Measured properties

Q: What linear thermal expansion coefficient has been measured for Sn (commercially pure)?
A: 23 10⁻⁶/K.

Task: give the experimental result for SiO2 (amorphous, fused silica, 273 to 473 K).
Answer: linear thermal expansion coefficient 0.57 10⁻⁶/K